composition	density (experimental) [g/cm³]
Sb (grey)	6.69
CuPb4(SO4)2(OH)6 (chenite, X-ray density)	6.044
HgAl2Te4 (defect chalcopyrite, structure assignment uncertain)	5.81
In(OH)3 (Im-3, dzhalindite, X-ray density from cell)	4.34
TiO2 (tetragonal)	4.18
Mn7SiO12 (braunite)	4.76
WCl4 (288 to 298 K)	4.62
KSc(SO4)2 (monoclinic, KFe(SO4)2 type, directly measured density)	2.49
Fe0.904Ni0.096 (initial density of shock samples)	7.89
PbAl2(CO3)2(OH)4(H2O)2 (dundasite, given as specific gravity)	3.25
PbSO3 (scotlandite, monoclinic, directly measured)	6.37
Na2Cu(SO4)2(H2O)2 (P21/c, kroehnkite)	2.9
RbCl (150 K)	2.843
Ca10(PO4)6(OH)2 (P63/m, hydroxyapatite, theoretical (X-ray) density)	3.156
SiO2 (quartz, average specific gravity)	2.65
Na2SO4(H2O)10 (specific gravity relative to water)	1.5